Experimental results

PbTe (film, approximate, transitions at the L point, 298 K) by measurement -> band gap 0.32 eV
BN (cubic, approximate, 298 K) by measurement -> band gap 6.4 eV
GaAs0.5Sb0.5 by measurement -> band gap 0.81 eV
ZnS (corrected for probable temperature dependence of mobility, intrinsic conductivity) by measurement -> band gap 3.67 eV
GaN (P63mc, wurtzite, direct, 300 K) by measurement -> band gap 3.43 eV
GaP (probably indirect, optical absorption) by measurement -> band gap 2.2 eV
GaSb (n-type) by measurement -> band gap 0.81 eV
AgI (F-43m, γ (zincblende), liquid-helium temperature where available) by measurement -> band gap 2.91 eV
ZnTe (low temperature, exciton energy plus binding energy, exciton spectroscopy) by measurement -> band gap 2.39 eV
InP (cubic, p-type) by measurement -> band gap 1.35 eV
TiO2 (at T above 800 K) by measurement -> band gap 3.05 eV
GaP (indirect, 300 K) by measurement -> band gap 2.25 eV
Fe2O3 (approximate) by measurement -> band gap 2.3 eV
GaP (0 K) by measurement -> band gap 2.32 eV
MoO3 by measurement -> band gap 2.8 eV
PbSe (295 K) by measurement -> band gap 0.31 eV